Values from experiment

Measurements on InCeSe3 (hexagonal, directly measured density, not X-ray) yield a density of 5.9 g/cm³. Measurements on Mg(NH4)(PO4)(H2O)6 (Pmn21, struvite, measured specific gravity) yield a density of 1.7 g/cm³. By experiment, one obtains for Ag3AsS3 a density of 5.5 g/cm³. Measurements on Na2SO4 (thenardite, given as specific gravity) yield a density of 2.7 g/cm³. By experiment, one obtains for Mg2P2O7(H2O)3 a density of 2.6 g/cm³. By experiment, one obtains for Sm0.58Y0.42S (Fm-3m, polycrystal, NaCl type) a density of 5.8 g/cm³. By experiment, one obtains for Ce2(SeO4)3 a density of 4.5 g/cm³. Measurements on Pa (α, body-centered tetragonal) yield a density of 15 g/cm³. By experiment, one obtains for Tl4SnS4 (monoclinic) a density of 6.9 g/cm³. Measurements on Te yield a density of 6.1 g/cm³. By experiment, one obtains for Nb2N (β, hexagonal, L'3 type, directly measured density) a density of 8.3 g/cm³. Measurements on NbSe2 (hexagonal, high-temperature form) yield a density of 6.5 g/cm³. By experiment, one obtains for VB2 (P6/mmm, AlB2 type) a density of 5.1 g/cm³. Measurements on Ir (ccp) yield a density of 23 g/cm³. By experiment, one obtains for Mn5Si2 (P41212, low-temperature, Mn5Si2 type) a density of 6.4 g/cm³. By experiment, one obtains for ZrS3 a density of 3.8 g/cm³. By experiment, one obtains for CuSeO3(H2O)2 (P212121, chalcomenite) a density of 3.3 g/cm³. By experiment, one obtains for Ta (293 K) a density of 17 g/cm³. By experiment, one obtains for Ba2GeS4 (orthorhombic, calculated from X-ray cell) a density of 4.2 g/cm³. Measurements on Pb5Sb8S17 (plagionite, calculated from X-ray cell) yield a density of 5.5 g/cm³. By experiment, one obtains for MgCl2(NH4Cl)(H2O)6 (orthorhombic) a density of 1.5 g/cm³. By experiment, one obtains for NaAlSiO4 (carnegieite) a density of 2.6 g/cm³. By experiment, one obtains for Gd2SiO5 (P21/c, powder, monoclinic P2_1/c) a density of 6.8 g/cm³. Measurements on SrNi0.5U0.5O3 (perovskite, from unit-cell volume) yield a density of 7 g/cm³.